Measured properties

composition, source, formation enthalpy [kJ/mol]
"InN (P63mc, wurtzite, 298 K)", experimental, -21
"Sn (α, cubic, relative to β-Sn)", experimental, -2
Na4P2O7(H2O)10 (298.15 K), experimental, -6143
SnF2 (298.15 K), experimental, -648.5
"KAlSi3O8 (microcline, 298.15 K)", experimental, -3970.8
RaCl2(H2O)2 (298 K), experimental, -1464
Na2Cr2O7(H2O)2 (298 K), experimental, -2575
Al2O3 (298 K), experimental, -1676.5
"Ni2Si (Pnma, anti-PbCl2 type, low-temperature form, 298 K)", experimental, -132
CsF (298 K), experimental, -530.8
"Al2SiO5 (andalusite, 298 K)", experimental, -2588.8
"SmAlO3 (perovskite, 298 K)", experimental, -1790
"Eu2O3 (Ia-3, C-type cubic (bixbyite), 298 K)", experimental, -1660
"WO3 (monoclinic, 298 K)", experimental, -842.7
MoB, experimental, -88
NaAlH4 (298 K), experimental, -115.5
ZnCl2 (tetragonal), experimental, -415
"Co(OH)2 (pink form, 298 K)", experimental, -540
"SrMg2 (P63/mmc, MgZn2 type (C14), 298 K)", experimental, -21.3
CrSi, experimental, -53.6
Ce2O3 (298 K), experimental, -1820
V4O7 (298 K), experimental, -2657
NaF (298 K), experimental, -569
"Ce2(SO4)3(H2O)5 (Cc, monoclinic, 298 K)", experimental, -5471